Measured properties

compound & method & refractive index \\
\hline
BeAl2O4 (at 589 nm, chrysoberyl, synthetic alexandrite, flux-grown, Cr-doped, greatest principal value) & experiment & 1.755 \\
K0.02Na0.6Ca0.38Al1.38Si2.62O8 (at 589 nm, plagioclase, natural, unheated, middle principal value) & experiment & 1.55 \\
Na0.6Ca0.4Al1.4Si2.6O8 (at 589 nm, andesine, least principal value) & experiment & 1.55 \\
Lu2SiO5 (at 420 nm) & experiment & 1.82 \\
ZnS (at 500 nm) & experiment & 2.41 \\
Si (amorphous, film, at 632.8 nm, approximate) & experiment & 4.3 \\
C (P63/mmc, at 620 nm, graphite, in the basal plane) & experiment & 2.601 \\
(NH4)2Zn(SO4)2(H2O)6 (at 656 nm, middle principal value) & experiment & 1.4904 \\
Mg3Si4O10(OH)2 (C2/c, at 589 nm, talc, least principal value) & experiment & 1.539 \\
Pb (film, at 800 nm, 78 K) & experiment & 1.05 \\
Pb (film, at 1800 nm, 78 K) & experiment & 0.683 \\
Na2CrO4(H2O)4 (at 589 nm, greatest principal value) & experiment & 1.561 \\